Values from experiment

- Si (n-type, approximate, with WSi2): Schottky barrier for electrons (measured) 0.65 eV